Researchers measured Ta (bcc) and found that its elastic constant C12 is 157 GPa.
When PbMoO4 (tetragonal, 298 K) is measured, the elastic constant C12 is 68 GPa.
When ZnSe (F-43m, zinc blende) is measured, the elastic constant C12 is 50.6 GPa.
When CsBr (Pm-3m, CsCl structure, adiabatic, 4.2 K) is measured, the elastic constant C12 is 10.35 GPa.